Eg(La2Ti2O7) = 3.8 eV. What is the band gap of AgSbO3 (ilmenite)? It is 2.4 eV. BaSi2O2N2 has a wider band gap (6.6 eV) than LaCrO3 (3.21 eV).